Experimental results

When (NH2OH)2H2GeF6(H2O)2 (monoclinic) is measured, the density is 2.229 g/cm³. Researchers measured Cr3C2 (orthorhombic) and found that its density is 6.66 g/cm³. When (PNBr2)3 (orthorhombic) is measured, the density is 3.18 g/cm³. Researchers measured CaAl2Si3O10(H2O)3 (scolecite, printed as specific gravity) and found that its density is 2.2 g/cm³. Researchers measured IrSbS (pyrite-type derivative, ordered, 298 K) and found that its density is 10.45 g/cm³. When K2GeTe4 (monoclinic, directly measured) is measured, the density is 4.23 g/cm³. When AgInS2 (laforetite) is measured, the density is 4.92 g/cm³. When Cu2HgSnTe4 (tetragonal, calculated from lattice parameters) is measured, the density is 6.7539 g/cm³. Researchers measured Al3Mg2 (β) and found that its density is 2.2 g/cm³. Researchers measured Ba4NaSb3O12 (cubic) and found that its density is 6.65 g/cm³. Researchers measured Ca2Zn4Fe8(PO4)9(OH)9(H2O)16 (jungite) and found that its density is 2.843 g/cm³. Researchers measured ZrS2 and found that its density is 3.82 g/cm³. Researchers measured Nb2N (hexagonal) and found that its density is 8.31 g/cm³. When Sn2P2S6 (monoclinic, first modification) is measured, the density is 3.54 g/cm³. When Zr0.8235Gd0.1765O1.91175 (Fm-3m, fluorite) is measured, the density is 6.483 g/cm³. When Cu2ZnGeSe4 (tetragonal stannite, calculated from X-ray cell) is measured, the density is 5.54 g/cm³.